Measured properties

Q: What unit cell has been measured for SiB4 (rhombohedral)?
A: a = 6.35 Å, c = 12.69 Å.

Q: What unit cell has been measured for K2Mn(SO4)2(H2O)4 (leonite type)?
A: b = 9.57 Å.

Task: give the experimental result for Eu0.93Fe4Sb12 (Im-3, skutterudite).
Answer: unit cell a = 9.172 Å

Task: give the experimental result for MnCO3 (R-3c, rhodochrosite).
Answer: unit cell a = 4.768 Å, c = 15.635 Å